Laboratory data

Experiment gives NaV2O5 (Pmn21, α', X-ray density from lattice constants) a density of 3.5 g/cm³.